Experimental results

By experiment, one obtains for C (P63/mmc, graphite, pure, given as specific gravity) a density of 2.25 g/cm³.

By experiment, one obtains for LiBa4(BN2)3 (cubic) a density of 4.564 g/cm³.

Measurements on PbCl2 (323 K) yield a density of 5.872 g/cm³.

Measurements on LiAlO2 yield a density of 2.55 g/cm³.

Measurements on Ge (diamond, marked variable and uncertain, 298 K) yield a density of 5.32 g/cm³.

By experiment, one obtains for ReSi1.8 (C11b) a density of 10.7 g/cm³.

Measurements on Ce (listed as specific gravity) yield a density of 6.771 g/cm³.

By experiment, one obtains for FeSiO3 (P21/c, clinoferrosilite, calculated from unit cell) a density of 4.068 g/cm³.

Measurements on Ca4Na2Al4(PO4)4O2F6(H2O)5 (P21/m, morinite) yield a density of 2.962 g/cm³.

By experiment, one obtains for CaY2S4 (Pnma, Yb3S4 type, low-temperature modification) a density of 3.48 g/cm³.

Measurements on Cu6Zn3As4S12 (R3, nowackiite, calculated from cell) yield a density of 4.3 g/cm³.

By experiment, one obtains for Ni2SiO4 (Fd-3m, γ (spinel), 296 K) a density of 5.348 g/cm³.

Measurements on Al2O3 (300 K) yield a density of 3.982 g/cm³.

Measurements on Ac (cubic, 298 K) yield a density of 10 g/cm³.

By experiment, one obtains for CaAl2Si2O8 (anorthite, natural, 98 mol% anorthite) a density of 2.749 g/cm³.

Measurements on CuFe2(SO4)4(H2O)6 (P21/c, ransomite, X-ray density) yield a density of 2.73 g/cm³.

Measurements on Gd (298 K) yield a density of 7.901 g/cm³.

By experiment, one obtains for K10Nb22Ge4O68 (P-62m, powder, hexagonal) a density of 4.43 g/cm³.

By experiment, one obtains for Sc a density of 2.997 g/cm³.

Measurements on ThO2 (ceramic, typical dense refractory, porosity 0-5%) yield a density of 10 g/cm³.

By experiment, one obtains for (NH4)2V6O16 (powder) a density of 3.03 g/cm³.

By experiment, one obtains for Na0.65WO3 (cubic, X-ray density) a density of 7.255 g/cm³.

By experiment, one obtains for SiO2 (β-tridymite, high-temperature form) a density of 2.22 g/cm³.

Measurements on MnWO4 yield a density of 7.12 g/cm³.

By experiment, one obtains for C60 (3D-polymerized fullerite, ultrahard, quenched after synthesis at 13 GPa and 1670 K) a density of 3.1 g/cm³.

Measurements on LiNO3 (specific gravity relative to water) yield a density of 2.334 g/cm³.

Measurements on NaFePO4 (maricite) yield a density of 3.66 g/cm³.

Measurements on B2S3 (P21/c, monoclinic, directly measured density) yield a density of 1.95 g/cm³.

Measurements on KAlSi3O8 (C2/m, orthoclase) yield a density of 2.571 g/cm³.

Measurements on Ni3S4 (Fd-3m, spinel, from unit cell) yield a density of 4.732 g/cm³.

Measurements on K2UO2(SO4)2(H2O)2 (monoclinic, 292 K) yield a density of 3.363 g/cm³.

Measurements on Ti5Si3 yield a density of 4.315 g/cm³.